Measured properties

Cu (corrected to 0 K, 0 K) by measurement -> cohesive energy 76 kcal/mol
P (yellow, enthalpy of atomisation at 298 K, 298 K) by measurement -> cohesive energy 76 kcal/mol
Na (heat of sublimation, 0 K) by measurement -> cohesive energy 26 kcal/mol
MgO by measurement -> cohesive energy 242 kcal/mol
B (enthalpy of formation of gaseous atoms, 298 K) by measurement -> cohesive energy 134 kcal/mol
Ta by measurement -> cohesive energy 187 kcal/mol
Ga (heat of formation of gaseous atoms) by measurement -> cohesive energy 69 kcal/mol
Mg (heat of atomisation at 298 K and 1 atm, 298 K) by measurement -> cohesive energy 35 kcal/mol
V (heat of atomization) by measurement -> cohesive energy 123 kcal/mol
Co by measurement -> cohesive energy 101 kcal/mol
Ar (Fm-3m, fcc, 0 K) by measurement -> cohesive energy 1.8 kcal/mol
Pd (298 K) by measurement -> cohesive energy 90 kcal/mol
Ge (Fd-3m, diamond, heat of atomization at 25 C, 298 K) by measurement -> cohesive energy 90 kcal/mol
Ir (heat of sublimation at 25 C, 298 K) by measurement -> cohesive energy 165 kcal/mol
Al (heat of sublimation, 0 K) by measurement -> cohesive energy 76 kcal/mol
P (white, enthalpy of atomisation at 0 K, 0 K) by measurement -> cohesive energy 75 kcal/mol
Mg3N2 (0 K) by measurement -> cohesive energy 440 kcal/mol
Cu (sublimation heat extrapolated to 0 K, 0 K) by measurement -> cohesive energy 82 kcal/mol
Ba (atomization energy of the metal) by measurement -> cohesive energy 42 kcal/mol
Zn (enthalpy of vaporization, solid to gaseous atoms) by measurement -> cohesive energy 31 kcal/mol
In (0 K) by measurement -> cohesive energy 59 kcal/mol
AgBr by measurement -> cohesive energy 112 kcal/mol
SrI2 (experimental atomization energy per formula unit) by measurement -> cohesive energy 226 kcal/mol
NaBr by measurement -> cohesive energy 139 kcal/mol